| compound | bond length [Å], experimental |
|---|---|
| Xe2F3AsF6 (bridging bond in Xe2F3+, for Xe-F) | 2.14 |
| FeCl2(H2O)2 (C2/m, longer Fe-Cl bond, for Fe-Cl) | 2.542 |
| FeS2 (Pnnm, marcasite, four of the six metal-anion distances, for Fe-S) | 2.23 |
| Sb (R-3m, α-As type, for Sb-Sb) | 2.91 |
| Ag2O (Pn-3m, cuprite type, for Ag-O) | 2.05 |
| Ca10(PO4)6(OH)2 (average, for P-O) | 1.54 |
| Cl2 (solid, intramolecular distance in the solid, for Cl-Cl) | 1.98 |
| HfTe5 (Cmcm, paired Te(II) atoms within chain, for Te-Te) | 2.763 |